Laboratory data

Q: What refractive index has been measured for Ca3V10O28(H2O)17 (at 589 nm, pascoite, middle principal value)?
A: 1.815.